- Cr2N (hexagonal): Knoop hardness (measured) 1600 kgf/mm²
- AlN (P63mc): Knoop hardness (measured) 1230 kgf/mm²
- MoC (100 g load): Knoop hardness (measured) 1040 kgf/mm²
- AlP (F-43m, zincblende): Knoop hardness (measured) 500 kgf/mm²
- ZnSe (F-43m, zincblende): Knoop hardness (measured) 130 kgf/mm²
- SiC (ceramic, hot-pressed, 1 kg load): Knoop hardness (measured) 1880 kgf/mm²
- C (diamond, 100 g load, approximate): Knoop hardness (measured) 7000 kgf/mm²
- ZrB2 (P6/mmm, ceramic, HK0.1, >95% dense, 298 K): Knoop hardness (measured) 2100 kgf/mm²